Reported measurements

According to lab measurements, TlBr has a thermal conductivity of 0.59 W/(m K).
According to lab measurements, AlN has a thermal conductivity of 220 W/(m K).
In the laboratory, Mg3Sb2 (lattice part, undoped p-type, approximate, 723 K) shows a thermal conductivity of 0.8 W/(m K).
According to lab measurements, Th (80 K) has a thermal conductivity of 63 W/(m K).